Laboratory data

Researchers measured Sb2O3 (cubic, shortest Sb(III)-O distance, for Sb-O) and found that its bond length is 1.977 Å.
Researchers measured W (bcc, for W-W, 298 K) and found that its bond length is 2.741 Å.
When Zn3(PO4)2 (β, grand mean over phosphate tetrahedra, for P-O) is measured, the bond length is 1.53 Å.
When GaS (for Ga-Ga) is measured, the bond length is 2.45 Å.
Researchers measured Fe2MgO4 (Fd-3m, spinel, for Mg-O) and found that its bond length is 2.02 Å.
Researchers measured Co2SiO4 (modified spinel (β), average over polyhedra, for Si-O, 298 K) and found that its bond length is 1.642 Å.
Researchers measured CsVI3 (CsNiCl3 type, intrachain metal-metal distance, for V-V) and found that its bond length is 3.41 Å.
Researchers measured AuBrSe (for Au-Br) and found that its bond length is 2.46 Å.